According to lab measurements, C15.8FeCl2 (stage 2 graphite intercalation compound, c-axis identity period (layer repeat)) has a unit cell of c = 12.85 Å.